SrHgSnS₄ possesses a band gap of about 2.72 eV. For K₂Hg₆S₇, $E_g$ = 1.51 eV. Consider BaHgSnSe₄, which has a band gap of around 1.98 eV. Hg₂GeSe₄ has a 1.17 eV band gap. It takes around 3.6 eV to lift an electron across the band gap of mercuric bromide (HgBr₂). Hg₇InS₆Cl₅ is characterized by a band gap of approximately 2.54 eV.